When Mn2N (Pbcn, ξ-Fe2N type) is measured, the magnetic order is antiferromagnetic.

When FeRh (Pm-3m, low-temperature state; first-order transition to ferromagnetic near 350 K) is measured, the magnetic order is antiferromagnetic.

Researchers measured FeB and found that its magnetic order is ferromagnetic.

When SeCuO3 (perovskite, GdFeO3 type) is measured, the magnetic order is ferromagnetic.

Researchers measured U2Os3Al9 and found that its magnetic order is antiferromagnetic.

Researchers measured Pd2F6 and found that its magnetic order is ferromagnetic.

Researchers measured Mn3CuN (tetragonal) and found that its magnetic order is ferromagnetic.

When Sc3In (P63/mmc, hexagonal) is measured, the magnetic order is ferromagnetic.

When YFeO3 (orthoferrite, distorted perovskite, canted, weakly magnetic) is measured, the magnetic order is antiferromagnetic.

Researchers measured Na5Co3F14 (chiolite) and found that its magnetic order is ferrimagnetic.

Researchers measured EuTe (Fm-3m, type II, moments perpendicular to k) and found that its magnetic order is antiferromagnetic.

Researchers measured TmVO3 (orthorhombic) and found that its magnetic order is antiferromagnetic.

When TbPtSn (Fe2P type) is measured, the magnetic order is antiferromagnetic.

When BiMn2O5 (orthorhombic) is measured, the magnetic order is antiferromagnetic.

Researchers measured Er0.85Th0.15 (P63/mmc, hcp, moments along c-axis) and found that its magnetic order is ferromagnetic.

Researchers measured BaMnF4 (canted, very weak ferromagnetic moment) and found that its magnetic order is antiferromagnetic.